PtSb has a gap of 0 eV. It is a metal.

What is the gap of PtTa? It has none, as it is a metal.

PtFe has a gap of 0 eV. It is a metal.

Platinum diantimonide is known to have a gap of 0.1 eV.